Measured properties

Li2SO4 (fcc, for K) was studied experimentally, and its activation energy of diffusion equals 0.19 eV.
As measured, InAs (for Ag) is found to have an activation energy of diffusion of 0.3 eV.
As measured, Si (extrinsic, B-doped 2e19 cm-3, for Si, 1143 to 1343 K) is found to have an activation energy of diffusion of 3.8 eV.
As measured, InAs (for Au) is found to have an activation energy of diffusion of 0.65 eV.